Experimental results

composition, source, density [g/cm³]
"YLiF4 (I41/a, tetragonal, undoped)", lab-measured, 4
Mn2P2O7 (C2/m), lab-measured, 3.7
I (298 K), lab-measured, 5
Al2O3 (corundum), lab-measured, 4
"Gd3Sc2Ga3O12 (Ia-3d, garnet)", lab-measured, 6.4
PuC, lab-measured, 14
"K (cubic, 293 K)", lab-measured, 0.86
Na0.81K0.19AlSi3O8 (synthetic high-temperature alkali feldspar series), lab-measured, 2.6
Ce2C3 (body-centred cubic), lab-measured, 7
"MnAlPO4(OH)2(H2O) (eosphorite, pure Mn end member)", lab-measured, 3
"Bi2TeS (P-3m1, ingodite, from X-ray cell)", lab-measured, 8
"KAlSi3O8 (C2/m, orthoclase, specific gravity relative to water)", lab-measured, 2.6